composition, source, unit cell
SmFe0.75Mo0.25O3 (orthorhombic), measured, "a = 5.4 Å, b = 5.622 Å, c = 7.767 Å"
"U (Im-3m, γ, bcc, 1223 K)", measured, a = 3.545 Å